Experimental results

Measurements on Fe3O4 (Fd-3m, magnetite) yield a Vickers hardness of 592 kgf/mm².